Reported measurements

## SiO2 (amorphous)
Measured results
density: 2240 kg/m³

## AgBr (cubic, 293 K)
Measured results
density: 6473 kg/m³

## Si
Measured results
density: 2332 kg/m³

## MoSi2 (I4/mmm, C11b)
Measured results
density: 6260 kg/m³

## Au (fcc, solid at the melting point, 1336 K)
Measured results
density: 18280 kg/m³

## Rh (Fm-3m, fcc, 293 K)
Measured results
density: 12410 kg/m³

## ZrO2
Measured results
density: 5850 kg/m³

## SiO2 (amorphous, silica glass, 800 K)
Measured results
density: 2190 kg/m³